{"formula": "FeBe2 (P63/mmc, hexagonal MgZn2 type)", "source": "experimental", "Curie temperature [°C]": 520}
{"formula": "Fe2.58Ti0.42O4 (Fd-3m, inverse spinel)", "source": "experimental", "Curie temperature [°C]": 215}